Reported measurements

- CrS (approximate): melting point (experimental) 1560 °C